USnAu is a metal (E_g = 0 eV). Au5Ba has no band gap: it is a metal.